[experimental] SrFe12O19 (powder, M-type hexagonal ferrite, 12k octahedral site, for Fe, 298 K): hyperfine field = 41 T
[experimental] Fe3O4 (Fd-3m, inverse spinel, B site, above Verwey transition, for Fe): hyperfine field = 46 T